Measured properties

[measured] MnS (Fm-3m, alabandite (B1), 298 K): formation enthalpy = -207 kJ/mol
[measured] ReO2: formation enthalpy = -418 kJ/mol
[measured] ZnS (sphalerite, 298 K): formation enthalpy = -206.9 kJ/mol
[measured] ICl3 (298 K): formation enthalpy = -88.28 kJ/mol
[measured] AgCl (298.15 K): formation enthalpy = -127 kJ/mol
[measured] CrO2: formation enthalpy = -585 kJ/mol
[measured] U4O9 (298 K): formation enthalpy = -4510.4 kJ/mol
[measured] GaAs (298 K): formation enthalpy = -81.59 kJ/mol
[measured] Co3Sn2 (NiAs (B8), 298 K): formation enthalpy = -56.4 kJ/mol
[measured] Nb2N (298 K): formation enthalpy = -246.9 kJ/mol
[measured] Ca(BO2)2 (orthorhombic): formation enthalpy = -2031 kJ/mol
[measured] Ba2SrUO6 (298.15 K): formation enthalpy = -3257.3 kJ/mol
[measured] Cr2O3 (298 K): formation enthalpy = -1118 kJ/mol
[measured] Cu7In3 (δ): formation enthalpy = -85 kJ/mol
[measured] Mn7C3 (298 K): formation enthalpy = -82.764 kJ/mol
[measured] DyCl3: formation enthalpy = -983.2 kJ/mol